Experimental results

CrAs (Pnma, MnP type, double-helical magnetic state, for Cr) | lab-measured | ordered moment 1.7 μB
YBa2Cu2.52Fe0.48O6.4 (saturation, M2 site (Cu2 planes), site average with Fe, for Cu) | lab-measured | ordered moment 0.56 μB
V2O3 (antiferromagnetic low-temperature phase, moment tilted 71 deg from hexagonal c-axis, for V) | lab-measured | ordered moment 1.2 μB
Pd3Co (for Co) | lab-measured | ordered moment 2 μB
GdCo11.5Fe0.5B6 (h site, Fe-substituted Co sublattice, for Co, 4 K) | lab-measured | ordered moment 0.71 μB
Cr2TeO6 (tetragonal, for Cr) | lab-measured | ordered moment 2.5 μB
PuP (for Pu) | lab-measured | ordered moment 0.71 μB
URh2Si2 (ThCr2Si2 type, for U) | lab-measured | ordered moment 1.95 μB
FePd3 (Pm-3m, Cu3Au (L1_2) type, ordered, extrapolated to 0 K, for Fe, 0 K) | lab-measured | ordered moment 3 μB
Cr3Se4 (C2/m, Cr I site, for Cr, 4.2 K) | lab-measured | ordered moment 4 μB
U2N2As (P-3m1, for U, 4.2 K) | lab-measured | ordered moment 1.3 μB
RbFeBr3 (P63cm, powder, collinear model, two-thirds of Fe ordered, one-third zero moment; triangular model fits equally well, for Fe, 1.7 K) | lab-measured | ordered moment 2.7 μB